Experimental results

| composition | second-harmonic coefficient [pm/V], measured |
|---|---|
| PbNb4O11 (at 1064.2 nm, d33) | 10.1 |
| KNbO3 (at 1064 nm, d232) | 13.5 |
| SiC (at 1064 nm, hexagonal, d31) | 8.6 |
| MgBaF4 (at 1064.2 nm, d32, sign undetermined, measured relative to KDP d36) | 0.033 |
| ZnS (at 1058 nm, α, class 6mm, d33) | 11.37 |
| CdS (at 1548 nm, d31) | 7.4 |
| ZnSe (at 1300 nm, cubic, d14) | 30 |
| Ag3AsS3 (proustite, d15) | 13 |
| KNbO3 (at 1064 nm, orthorhombic, d15) | -12.36 |
| GaP (point group -43m, chi(2) xyz element, chi = 2d) | 70 |
| KH2AsO4 (-42m, d36, fundamental 1064 nm where available) | 0.52 |
| AgGaSe2 (d36, for mid-infrared use) | 33 |
| Ba6Ti2Nb8O30 (at 1064 nm, tetragonal, d33) | 13.2 |
| HgS (at 1320 nm, trigonal, d11) | 47.2 |
| KTiOAsO4 (d33, for mid-infrared use) | 16.2 |
| KTiOAsO4 (orthorhombic, d33) | 12 |
| BaTiO3 (at 1064 nm, tetragonal, class 4mm, d31) | 15.7 |
| ZnO (at 1058 nm, d31) | 1.76 |
| HgS (at 10600 nm, cinnabar, d11) | 62.8 |
| HgS (at 10600 nm, d11) | 50.3 |
| KH2PO4 (at 694.3 nm, orthorhombic, d31, phase below -150 C) | 0.58 |
| CuGaS2 (at 10600 nm, d36) | 9 |
| KNbO3 (at 1064 nm, d31, sign uncertain) | -11.3 |
| ZnSe (at 4700 nm, cubic, d14, relative to GaAs d14 = 94 pm/V) | 20 |